composition	melting point (experimental) [°C]
KNO3	333.5
VC (face-centred cubic, approximate)	2750